Task: give the experimental result for Pb182Ag45Cu20As117S390 (lengenbachite, H component subcell of misfit layer structure).
Answer: unit cell b = 3.9 Å, c = 6.38 Å

Task: give the experimental result for KAlSi3O8 (adularia).
Answer: unit cell b = 12.9 Å, c = 7.15 Å